compound	activation energy of diffusion (measured) [kJ/mol]
KAlSi3O8 (K-feldspar, Pb interdiffusion, Or93, for Pb, along perpendicular to (010), 1023 to 1323 K)	301.7